Laboratory data

| formula | hole mobility [cm²/(V s)], measured |
|---|---|
| Si (background dopant concentration 1e16 cm-3, 300 K) | 480 |
| CrSi2 (P6222, film, 4e+19 carriers per cm³, C40, approximate, Hall, 300 K) | 20 |
| Ge0.85Mn0.15Te (polycrystal, 4.8e+21 carriers per cm³, rhombohedral, 298 K) | 4.41 |
| BiCuSeO (polycrystal, 6.2e+18 carriers per cm³, Hall, 298 K) | 4.1 |
| InAs (300 K) | 450 |
| Sn (Fd-3m, α, diamond, 298 K) | 2400 |
| GaN (film, p-type, Mg-doped, MOCVD on sapphire, Hall, 298 K) | 10.2 |
| SiC (P63mc, 5.2e+14 carriers per cm³, 6H, p-type, boron-doped, before irradiation, 298 K) | 46 |
| FeSi2 (β, orthorhombic, 300 K) | 200 |
| I (orthorhombic, along a, drift, 298 K) | 2.3 |
| BN (F-43m, zincblende, 300 K) | 500 |
| GaN (film, 3e+17 carriers per cm³, p-type, Mg-doped, approximate value) | 3 |
| AlSb (near-intrinsic impurity level, 400 K) | 180 |
| CdGeP2 (I-42d, chalcopyrite, 300 K) | 25 |
| ZnSe (1e+10 carriers per cm³, undoped, Se-fired, average over range, Hall, 473 to 673 K) | 15 |
| SiC (6H) | 90 |
| ZnSe (film, 2.2e+17 carriers per cm³, p-type, N-doped, Hall, 293 K) | 35.6 |
| InP (1.8e+16 carriers per cm³, p-type, Zn-doped, 298 K) | 150 |
| Sb2Te3 (film, 1.1e+19 carriers per cm³, p-type, undoped sputtered film, in film plane, Hall, 303 K) | 603.96 |
| C6HNO3 (average carrier mobility, acceptor graphite intercalation compound, in the basal plane, 300 K) | 1750 |
| FeSb2S4 (p-type, 295 K) | 3.6 |
| ZnO (film, 5.8e+15 carriers per cm³, p-type, N and Te codoped, 2e21 N per cm3, Hall) | 21 |
| Si (typical value, depends on purity, 298 K) | 400 |
| Ge (Fd-3m, diamond, lattice mobility, 300 K) | 1900 |
| Zr0.5Hf0.5CoSb0.8Sn0.2 (polycrystal, 1.6e+21 carriers per cm³, half-Heusler, p-type, ball-milled and hot-pressed, 100-200 nm grains, 298 K) | 3.86 |
| ZnS (P63mc, wurtzite, 298 K) | 72 |
| ZnSiAs2 (I-42d, 3e+18 carriers per cm³, chalcopyrite, p-type, 0.1% Se doped, 298 K) | 30 |
| FeCr2S4 (Fd-3m, polycrystal, spinel, p-type, hot-pressed, >90% dense, Hall, 298 K) | 0.1 |
| Si (film, (111) film over 4 um thick on (0001) sapphire) | 200 |
| CdTe (impurity concentration 1e18 cm-3, 300 K) | 60 |
| BP (F-43m, sphalerite, low-temperature form, 300 K) | 70 |
| GaN (film, 3.9e+17 carriers per cm³, p-type, Mg-doped, optical mobility, assumed mass 0.8, uncertainty 11, layers of laser structure) | 22 |